Values from experiment

[experimental] La32.66Mn11S60 (monoclinic): unit cell = a = 16.65 Å, b = 10.906 Å, c = 14.082 Å
[experimental] TmNi4B (P6/mmm, 298 K): unit cell = a = 4.96 Å, c = 6.917 Å
[experimental] PbB2(SO4)4 (orthorhombic, 173 K): unit cell = a = 12.515 Å, b = 12.523 Å, c = 7.302 Å
[experimental] Ce (P63/mmc, alpha, hcp, 298 K): unit cell = a = 3.66 Å
[experimental] Pb2MnWO6 (double perovskite, orthorhombic): unit cell = a = 8.037 Å, c = 11.638 Å
[experimental] K2CrO4 (tarapacaite): unit cell = a = 5.93 Å, b = 10.42 Å, c = 7.63 Å
[experimental] PtAl (P213, FeSi type (B20)): unit cell = a = 4.864 Å
[experimental] C (P63/mmc, graphite): unit cell = a = 2.456 Å, c = 6.696 Å
[experimental] MnP (B31): unit cell = a = 5.917 Å, b = 5.259 Å, c = 3.173 Å
[experimental] Cr2S3 (hexagonal): unit cell = a = 5.94 Å, c = 11.19 Å
[experimental] HfTe5 (orthorhombic, c axis along chains): unit cell = a = 13.73 Å, b = 14.492 Å, c = 3.974 Å
[experimental] CaC2O4(H2O) (whewellite, low-temperature derivative structure, 293 K): unit cell = a = 9.976 Å, b = 14.588 Å, c = 6.291 Å
[experimental] Tl2Ba2Ca2Cu3O10 (Tl-2223, self-flux grown, nominal oxygen content): unit cell = c = 35.67 Å
[experimental] NaSmF4 (P-6, hexagonal, low-temperature): unit cell = a = 6.051 Å, c = 3.64 Å
[experimental] Be (Im-3m, β (A2), 1523 K): unit cell = a = 2.549 Å
[experimental] VO2 (paramontroseite): unit cell = a = 4.89 Å, b = 9.39 Å, c = 2.93 Å
[experimental] Te (hexagonal, A8, 298 K): unit cell = a = 4.457 Å, c = 5.929 Å
[experimental] MoS2 (molybdenite-3R): unit cell = a = 3.16 Å, c = 18.45 Å
[experimental] Nb2O5 (β, monoclinic): unit cell = a = 20.28 Å, b = 3.83 Å
[experimental] Fe2.888GeTe2 (hexagonal, 298 K): unit cell = a = 4.008 Å, c = 16.331 Å
[experimental] YBa2(Cu0.98Ni0.02)3O6 (tetragonal, oxygen content nominal, d about 1): unit cell = a = 3.882 Å, c = 11.834 Å
[experimental] Fe48.5Nb31.2Ni20.2 (P63/mmc, C14 Laves): unit cell = a = 4.828 Å, c = 7.86 Å
[experimental] Cu27.3V1.9Sn6S31.4 (cubic, hot pressed at 750 C): unit cell = a = 10.829 Å
[experimental] Ni0.75Mo0.25: unit cell = c = 4.2 Å
[experimental] Ge2Te3 (P-3m1, hexagonal): unit cell = a = 4.32 Å
[experimental] CuLa3SiSe7 (hexagonal): unit cell = c = 6.08 Å
[experimental] AlN (P63mc, film, wurtzite, c-plane epitaxial film on sapphire, slight compressive strain): unit cell = a = 3.111 Å
[experimental] MgB2UO7 (orthorhombic, Pcam setting): unit cell = a = 9.747 Å, b = 7.315 Å, c = 7.911 Å
[experimental] GeSe (orthorhombic): unit cell = a = 4.38 Å, c = 10.8 Å
[experimental] Sm4Ge3S12 (R3c, rhombohedral R3c, hexagonal axes): unit cell = a = 19.19 Å, c = 7.95 Å
[experimental] CeIn3 (powder, measured on cooling, 293 K): unit cell = a = 4.688 Å
[experimental] Ir: unit cell = a = 3.83 Å